Reported measurements

[experimental] MgAl5.2O8.8 (Fd-3m, spinel, adiabatic, isotropic average from single-crystal data, 298 K): Poisson's ratio = 0.26
[experimental] MgAl2O4 (Fd-3m, spinel, sample density 3.510 g/cm3, 98% of X-ray density, 298 K): Poisson's ratio = 0.29
[experimental] Pb (isotropic): Poisson's ratio = 0.43
[experimental] Y (298 K): Poisson's ratio = 0.24
[experimental] Si3N4 (ceramic, sintered, approximate typical value): Poisson's ratio = 0.29
[experimental] Ba6Gd2Al4O15 (ceramic, about 95% dense ceramic, 298 K): Poisson's ratio = 0.23
[experimental] Al2O3 (ceramic, dense sintered body, 298 K): Poisson's ratio = 0.2
[experimental] Na (Im-3m, bcc, annealed, 298 K): Poisson's ratio = 0.34
[experimental] Al2O3 (sapphire, 298 K): Poisson's ratio = 0.25
[experimental] Ca5(PO4)3OH (hydroxyapatite, synthetic): Poisson's ratio = 0.28
[experimental] U (approximate, depends on manufacture, 573 K): Poisson's ratio = 0.23
[experimental] Fe (Im-3m, bcc): Poisson's ratio = 0.29
[experimental] Ni (approximate value): Poisson's ratio = 0.3
[experimental] Al2O3 (ceramic, 99.9% purity, 3.92 g/cm3, grain size 3 um): Poisson's ratio = 0.22
[experimental] SiC (ceramic, sintered, density 3.1 g/cm3): Poisson's ratio = 0.24
[experimental] NaI (Fm-3m, rock salt, Hill average of single-crystal constants, 300 K): Poisson's ratio = 0.26
[experimental] CdTe (stress along [010], transverse strain along [001], along [010], 300 K): Poisson's ratio = 0.41
[experimental] CaAl4O7 (monoclinic): Poisson's ratio = 0.25
[experimental] Al2O3 (ceramic, hexagonal): Poisson's ratio = 0.26
[experimental] Se (amorphous): Poisson's ratio = 0.32
[experimental] ZnSe (CVD material): Poisson's ratio = 0.28
[experimental] Zr (P63/mmc, α (hcp), 298 K): Poisson's ratio = 0.35
[experimental] Cu (polycrystal, high purity, annealed): Poisson's ratio = 0.36
[experimental] SiO2 (amorphous, silica optical fibre): Poisson's ratio = 0.17
[experimental] Ni (commercially pure nickel (Ni 200), 773 K): Poisson's ratio = 0.28
[experimental] BP: Poisson's ratio = 0.19
[experimental] Fe0.9977W0.0023 (minor C, Si, Mn, 0.27% Ni impurities, 298 K): Poisson's ratio = 0.29
[experimental] LiCl (Fm-3m, rock salt, Hill average of measured single-crystal constants, 295 K): Poisson's ratio = 0.25
[experimental] VC (298 K): Poisson's ratio = 0.22
[experimental] Si (Fd-3m, diamond cubic, isotropic average): Poisson's ratio = 0.22
[experimental] Si3N4 (ceramic, extrapolated to zero porosity, 298 K): Poisson's ratio = 0.22
[experimental] ZrB2 (hexagonal): Poisson's ratio = 0.15